Experimental results

Measurements on GdCo2 yield a saturation moment per atom of 1.6 μB. By experiment, one obtains for Rh2NiGe (5 K) a saturation moment per atom of 0.14 μB. By experiment, one obtains for Ni2Mn1.352In0.648 (cubic, at 5 T, 5 K) a saturation moment per atom of 1.5 μB. By experiment, one obtains for CoFe2O4 (inverse spinel, extrapolated to 0 K, 0 K) a saturation moment per atom of 0.53 μB. By experiment, one obtains for Fe47Ni25Si18B10 (amorphous, 5 K) a saturation moment per atom of 1.1 μB. Measurements on Y2Co17 (hexagonal, low temperature) yield a saturation moment per atom of 1.4 μB. Measurements on YFeAl (P63/mmc, MgZn2 type) yield a saturation moment per atom of 0.033 μB. By experiment, one obtains for La0.85Ba0.15Fe0.20Mn0.80O3 (perovskite, maximum field 2 T, 10 K) a saturation moment per atom of 0.42 μB. By experiment, one obtains for Co2TiSn (Fm-3m, Heusler, L2_1) a saturation moment per atom of 0.47 μB. Measurements on HoAl2 (4.2 K) yield a saturation moment per atom of 3 μB. By experiment, one obtains for La0.85Ba0.15Fe0.10Mn0.90O3 (perovskite, maximum field 2 T, 10 K) a saturation moment per atom of 0.59 μB. By experiment, one obtains for ErFe1.2Mn0.8 (Fd-3m, powder, C15 (MgCu2 type), 4.2 K) a saturation moment per atom of 2.2 μB. Measurements on Ni0.3Zn0.7Fe2O4 yield a saturation moment per atom of 0.6 μB. Measurements on Fe (bulk, 4.2 K) yield a saturation moment per atom of 2.2 μB. Measurements on Cu2MnSn (Fm-3m, L2_1) yield a saturation moment per atom of 1 μB. By experiment, one obtains for GdFe2 (Fd-3m, C15) a saturation moment per atom of 1.1 μB.